According to lab measurements, SiO2 (Fd-3m, high cristobalite (cubic), high-temperature form, called alpha in source) has a unit cell of a = 7.13 Å.

According to lab measurements, InAlMgO4 (R-3m, (1,1)-type) has a unit cell of c = 25.63 Å.

According to lab measurements, Si2S2Cl4 (monoclinic, 138 K) has a unit cell of a = 6.998 Å, b = 6.317 Å, c = 9.732 Å.

In the laboratory, Na2RbC60 (powder, monoclinic polymer, 2.5 K) shows a unit cell of a = 13.703 Å, b = 14.464 Å, c = 9.372 Å.

In the laboratory, La(OH)2Cl (1s monoclinic) shows a unit cell of a = 6.32 Å.

In the laboratory, HBr (II, cubic, 115 K) shows a unit cell of a = 5.785 Å.

In the laboratory, Rb3C60 (Fm-3m, fcc, cryolite structure) shows a unit cell of a = 14.425 Å.

In the laboratory, GdFe0.75Al1.25 (Fd-3m, MgCu2 type (C15)) shows a unit cell of a = 7.753 Å.

According to lab measurements, Tl3VF6 (high-temperature form) has a unit cell of a = 9.04 Å.

According to lab measurements, FeS (P4/nmm, mackinawite, sulfur-deficient FeS1-x, x 0.04-0.07) has a unit cell of a = 3.675 Å, c = 5.03 Å.

According to lab measurements, V (Im-3m, A2, 298 K) has a unit cell of a = 3.024 Å.

In the laboratory, Fe3O4 (low-temperature orthorhombic, orthorhombic subcell; true cell is larger, 78 K) shows a unit cell of c = 8.388 Å.